Measured properties

Experiment gives NaFe3B3Al6Si6O27(OH)3F (schorl) an elastic constant C11 of 306 GPa.
Experiments find that HgTe (290 K) has an elastic constant C11 of 53.86 GPa.
Experiment gives Lu an elastic constant C11 of 86.2 GPa.
Experiment gives LiNbO3 (trigonal, 298 K) an elastic constant C11 of 202 GPa.
Experiment gives GaSb (cubic) an elastic constant C11 of 88.4 GPa.
Experiments find that RbBr (220 K) has an elastic constant C11 of 33.73 GPa.
Experiment gives CeIrIn5 (tetragonal, 295 K) an elastic constant C11 of 153.1 GPa.
Experiment gives CdTe (298 K) an elastic constant C11 of 53.51 GPa.
Experiment gives Ag (Fm-3m, fcc, 298 K) an elastic constant C11 of 122.2 GPa.
Experiments find that Pb (adiabatic, 298 K) has an elastic constant C11 of 49.5 GPa.
Experiments find that ZnSe (F-43m, zincblende, 298 K) has an elastic constant C11 of 80.7 GPa.
Experiments find that Sn (white, 77 K) has an elastic constant C11 of 81.52 GPa.
Experiments find that BaTiO3 (ceramic, poled ceramic, 3 along poling axis) has an elastic constant C11 of 150 GPa.
Experiment gives MgAl7O11.5 (Fd-3m, spinel, 298 K) an elastic constant C11 of 303 GPa.
Experiments find that AgCl (cubic, 298 K) has an elastic constant C11 of 59.6 GPa.
Experiment gives Ti (P63/mmc, hcp, 298 K) an elastic constant C11 of 153.97 GPa.